Reported measurements

According to lab measurements, Cu (interdiffusion, 2.4-3.5 at.% Au initially, for Au, 1243 K) has a diffusion coefficient of 1.4e-09 cm²/s.

In the laboratory, Ni (for H, 398 K) shows a diffusion coefficient of 3.4e-08 cm²/s.

According to lab measurements, Pb (initial concentration 2 at% Bi, for Bi, 558 K) has a diffusion coefficient of 4.4e-10 cm²/s.

According to lab measurements, MoSi2 (film, volume diffusion, for B, 1223 K) has a diffusion coefficient of 1e-14 cm²/s.

According to lab measurements, Si (for P, 1473 K) has a diffusion coefficient of 2e-12 cm²/s.

In the laboratory, Ti (β, extrapolated to zero solute concentration, for Sn, 1523 K) shows a diffusion coefficient of 5.8e-09 cm²/s.

In the laboratory, Cr2O3 (polycrystal, lattice diffusion, pO2 = 10^4 Pa, for Cr, 1173 K) shows a diffusion coefficient of 2.1e-17 cm²/s.

According to lab measurements, La0.8Sr0.2MnO3 (ceramic, tracer, bulk lattice component, for O, 1173 K) has a diffusion coefficient of 1.6e-13 cm²/s.

According to lab measurements, Si (for O, 1667 K) has a diffusion coefficient of 2.9e-09 cm²/s.

According to lab measurements, Si (effective, B-doped 8e19 cm-3, for Cu, 973 K) has a diffusion coefficient of 3e-05 cm²/s.

According to lab measurements, NaCl (for Cl, 923 K) has a diffusion coefficient of 7.25e-11 cm²/s.

In the laboratory, Al (for Al, 773 K) shows a diffusion coefficient of 3.75e-10 cm²/s.

According to lab measurements, HgSe (interdiffusion, chalcogen saturated, extrapolated to pure compound, for Te, 823 K) has a diffusion coefficient of 3e-10 cm²/s.

According to lab measurements, Si (for Ge, 1429 K) has a diffusion coefficient of 2e-14 cm²/s.

According to lab measurements, GaAs (deep low-concentration branch, for Au, 1298 K) has a diffusion coefficient of 2e-07 cm²/s.

In the laboratory, Ni92.7Si4.5B2.8 (amorphous, apparent, charging current 20 mA/cm2, for H, 298 K) shows a diffusion coefficient of 1e-10 cm²/s.

According to lab measurements, Fe (Im-3m, polycrystal, α, ferromagnetic, for Au, 997.8 K) has a diffusion coefficient of 2.69e-13 cm²/s.

According to lab measurements, Na0.9987K0.0013 (polycrystal, for Na, 273 K) has a diffusion coefficient of 1.38e-09 cm²/s.

According to lab measurements, CoO (Co1-xO at 0.85 of melting temperature, oxygen activity 1, for Co, 1771 K) has a diffusion coefficient of 9e-08 cm²/s.

In the laboratory, Fe0.1Ni0.9 (self-diffusion (tracer) coefficient in homogeneous alloy, for Fe, 1473 K) shows a diffusion coefficient of 2.6e-10 cm²/s.

In the laboratory, PbSe (film, epitaxial film, atomic hydrogen, for H, 319 K) shows a diffusion coefficient of 4.8e-14 cm²/s.

According to lab measurements, Cu0.975Au0.025 (intrinsic diffusivity in concentration gradient, for Cu, 1133 K) has a diffusion coefficient of 4.5e-10 cm²/s.

According to lab measurements, WO3 (film, chemical diffusion coefficient, sputtered film, for Li) has a diffusion coefficient of 2.1e-11 cm²/s.

In the laboratory, La0.65Sr0.35MnO3 (tracer diffusion coefficient D*, for O, 1173 K) shows a diffusion coefficient of 4e-14 cm²/s.